Laboratory data

[experimental] Gd3Fe5O12 (Ia-3d, garnet, near compensation temperature, 298 K): saturation magnetisation = 0.0006 T